Band gap
- Li₂CuMo₂O₈: 1.54 eV
- ZnMoO₄: 3.22 eV
- Mo₃Os: 0 eV
- Mo0.8Rh0.2: 0 eV